Experimental results

When U2AlCu3 (P63/mmc, MgZn2 type, for Al-Cu) is measured, the bond length is 2.507 Å. Researchers measured Co2Y3 (Pnnm, for Co-Y) and found that its bond length is 2.76 Å. When (NH4)2H6CeMo12O42(H2O)12 (R-3, terminal oxygen, shortest Mo-O, for Mo-O) is measured, the bond length is 1.68 Å. Researchers measured Cu(N3)2 (first azide ion, one bond, for N-N) and found that its bond length is 1.146 Å. Researchers measured MnNb3S6 (P6322, ordered 2s-NbS2 type, for Mn-S) and found that its bond length is 2.52 Å. Researchers measured TiB2 (P6/mmm, AlB2 type, for B-B) and found that its bond length is 1.748 Å. When AlN (F-43m, zincblende, for Al-N) is measured, the bond length is 1.9 Å. Researchers measured Ta3Sn (Pm-3n, A15, for Ta-Ta) and found that its bond length is 2.64 Å.